Values from experiment

According to lab measurements, PtAs2 (Pa-3, 300 K) has a density of 10.79 g/cm³.

According to lab measurements, Ni3C has a density of 7.8 g/cm³.